Measured properties

By experiment, one obtains for Fe0.55Mn0.45 (γ, chemical interdiffusion coefficient, for Mn, 1283 to 1523 K) a diffusion prefactor D0 of 2.17 cm²/s. Measurements on Nb (tritium, for T) yield a diffusion prefactor D0 of 0.00045 cm²/s. Measurements on Ca0.93Na0.07Al1.93Si2.07O8 (plagioclase, in air, for Nd, along perpendicular to [010]) yield a diffusion prefactor D0 of 0.059 cm²/s. Measurements on Ti (beta, first of two exponential terms, for Nb, 1273 to 1923 K) yield a diffusion prefactor D0 of 0.005 cm²/s. By experiment, one obtains for PbTe (for Sn, 523 to 773 K) a diffusion prefactor D0 of 0.031 cm²/s. Measurements on InSb (average D at low Zn concentration, Q 0.7 eV, for Zn) yield a diffusion prefactor D0 of 8.7e-10 cm²/s. By experiment, one obtains for Hf (high-temperature allotrope, for Hf) a diffusion prefactor D0 of 0.0012 cm²/s. By experiment, one obtains for Fe0.937Si0.063 (polycrystal, for Fe, 1073 to 1573 K) a diffusion prefactor D0 of 1.65 cm²/s.